Reported measurements

compound	refractive index (lab-measured)
Ge (film, at 1000 nm, 298 K)	5.1
Si (at 633 nm, 300 K)	3.866
Ag (at 1000 nm)	0.13
Be3Al2Si6O18 (P6/mcc, at 589 nm, beryl, Linde hydrothermal synthetic emerald, Cr-doped, in the basal plane)	1.578
CuAl6(PO4)4(OH)8(H2O)4 (P-1, at 589 nm, turquoise, least principal value)	1.61
Pb5(VO4)3Cl (at 589 nm, vanadinite, in the basal plane)	2.35
NH4H2PO4 (at 1014 nm, along c, 293 K)	1.469
Pb4Cu4Cl8(OH)8(H2O) (I4/mmm, at 589 nm, cumengeite, in the basal plane, 298 K)	2.041
Ir (at 1000 nm)	3.85
Mg2SiO4 (Pnma, at 589 nm, forsterite, natural crystal, greatest principal value)	1.6698
Al2O3 (R-3c, at 10000 nm, corundum, absorbing region, 1773 K)	1.06
NaCl (at 10600 nm)	1.488
ZrO2 (film, centre of visible spectrum)	2.1
Na3PO4(H2O)12	1.43
Ca3(PO4)2 (β, least principal value)	1.62
Pr(BrO3)3(H2O)9 (at 589 nm, least principal value)	1.546
SnO2 (film, doped with 0.6-2.7 at.% Sb, pyrolytic film)	1.89
K2Pu(NO3)6 (at 589 nm, least principal value)	1.625
Al (at 619.9 nm)	1.367
Al2O3 (at 589.3 nm, corundum, average over directions)	1.765
Au (at 248 nm)	1.484
Mg9Si4O16F2 (at 589 nm, clinohumite, synthetic pure F compound, middle principal value)	1.618
Ta2O5 (film, at 632.8 nm)	2.12
Tl3AsSe3 (along c)	3.19